TiO2 (P42/mnm, rutile, 293 K) by measurement -> elastic constant C12 176 GPa
NH4LiSO4 (II, 305.15 K) by measurement -> elastic constant C12 19.7 GPa